Values from experiment

compound & method & melting point [°C] \\
\hline
SiB6 (orthorhombic) & experiment & 1900 \\
Mn4Al11 (incongruent) & experiment & 1000 \\
NH4NO3 (solid) & experiment & 168 \\
K (bcc) & experiment & 63 \\
CdCe2Se4 (I-43d, Th3P4 type) & experiment & 1450 \\
DyI3 (R-3, FeCl3 type) & experiment & 978 \\
Ho2O3 & experiment & 2350 \\
CeB6 (cubic) & experiment & 2550 \\
NbC & experiment & 3500 \\
Na2SO4(H2O)10 (Glauber's salt) & experiment & 32 \\
BF3 & experiment & -127 \\
NH4I (under pressure, sublimes at 1 atm) & experiment & 551 \\
IBr (some dissociation on melting) & experiment & 41 \\
FNO (solid) & experiment & -132 \\
Si (cubic) & experiment & 1410 \\
POBr3 & experiment & 51 \\
Li4K10Si7O21 (isometric) & experiment & 900 \\
Ag (oxygen-free) & experiment & 960 \\
SiBr4 & experiment & 5.2 \\
K2GeO3 & experiment & 823 \\
Li (β) & experiment & 180 \\
COCl2 & experiment & -128 \\
Co2Si & experiment & 1330 \\
Sn2P2Te6 & experiment & 380 \\
Al2O3 (R-3c, α, corundum (ruby), ruby, about 0.05% Cr2O3) & experiment & 2050 \\
Mo5Si3 (I4/mcm, D8m, congruent) & experiment & 2180 \\
CaCl2 & experiment & 773 \\
XeF5AsF6 (monoclinic) & experiment & 130 \\
H2O (ice I, at 1 atm) & experiment & 0.0024 \\
TlSr2I5 (doped with 1% Eu) & experiment & 485 \\
Pd0.947Ru0.053 (solidus temperature) & experiment & 1590 \\
Ba0.5Ca0.5F2 (solid solution, melting minimum) & experiment & 1020 \\